[measured] Nb2O5 (high temperature form, 298 K): standard entropy = 32.8 cal/(mol K)
[measured] V (298.15 K): standard entropy = 6.915 cal/(mol K)
[measured] Na3PO4 (298.15 K): standard entropy = 41.54 cal/(mol K)
[measured] Tl2O (298.15 K): standard entropy = 34.7 cal/(mol K)
[measured] Zr (298 K): standard entropy = 9.18 cal/(mol K)
[measured] SiC (F-43m, β, cubic, 298 K): standard entropy = 3.97 cal/(mol K)
[measured] CaSO4 (anhydrite (insoluble), 298 K): standard entropy = 25.5 cal/(mol K)
[measured] CuSO4 (298 K): standard entropy = 26 cal/(mol K)